Measured properties

composition & method & heat capacity [J/(mol K)] \\
\hline
Au (mean over range, 273 to 373 K) & experiment & 25.7 \\
Ag2O (298 K) & experiment & 66.8 \\
Au (Fm-3m, fcc, 293 K) & experiment & 25.6 \\
Pd (300 K) & experiment & 25.5 \\
NaVO3 (298 K) & experiment & 97.57 \\
Pt (from tabulated Cp(T) polynomial fit, 298 K) & experiment & 25.842 \\
UOCl2 (298.15 K) & experiment & 95.06 \\
ZnCO3 (298.15 K) & experiment & 80.1 \\
Rh (283 to 370 K) & experiment & 25.7 \\
NH4NO3 (solid, mean over the temperature range, 293 to 301 K) & experiment & 141 \\
CaSiO3 (β, wollastonite, triclinic, 298 K) & experiment & 85.24 \\
Zr (P63/mmc, α (hcp), mean over 0-100 C, 273 to 373 K) & experiment & 25.2 \\
Au (300 K) & experiment & 25.6 \\
NaCl (Fm-3m, rock salt, mean over range, 286 to 318 K) & experiment & 53.6 \\
Na (1858 data) & experiment & 28.22 \\
BN (P63/mmc, hexagonal) & experiment & 20 \\
Ni11As8 (298.15 K) & experiment & 552 \\
Ca2Fe2O5 (298 K) & experiment & 190.1 \\
SiO2 (quartz, at 273 or 293 K) & experiment & 44.1 \\
Pb3O4 (298 K) & experiment & 146.37 \\
Te (mean over 0 to 100 °C, 273 to 373 K) & experiment & 25.5 \\
LiIO3 (hexagonal) & experiment & 106 \\
Te (P3121, γ-Se type) & experiment & 25.6 \\
MnCl2 (298 K) & experiment & 72.97 \\